Experimental results

- DyMn2O5 (polycrystal, Kubelka-Munk (F(R)E)^2 plot, called indirect by the source, UV-visible diffuse reflectance, 298 K): optical gap (measured) 1.57 eV
- Si (amorphous, film, hydrogenated a-Si:H, about 4% H, LPCVD, photothermal deflection spectroscopy): optical gap (measured) 1.73 eV
- Fe6Ti4O17 (film, Fe-Ti mixed oxide): optical gap (measured) 2.35 eV
- CuGaO2 (direct absorption edge, at F and L points): optical gap (measured) 3.6 eV
- Sb2O4 (UV spectroscopy): optical gap (measured) 2.95 eV
- ZnO (film, direct, E parallel to c, strained A-plane layer on sapphire grown at 450 C, polarized optical absorption, along c): optical gap (measured) 3.34 eV
- Y3Fe5O12: optical gap (measured) 3.0 eV
- Sr0.6Ba0.4Nb2O6 (amorphous, film, Tauc-Lorentz fit, film on Si, spectroscopic ellipsometry): optical gap (measured) 3.74 eV
- CuGaS2 (77 K): optical gap (measured) 2.5 eV
- WO3 (amorphous, film, DC magnetron sputtered, possibly oxygen-deficient): optical gap (measured) 3.51 eV
- BaB2O4 (R3c, β, absorption edge at 185 nm): optical gap (measured) 6.7 eV
- As2SeTe2 (amorphous, optical absorption edge): optical gap (measured) 0.89 eV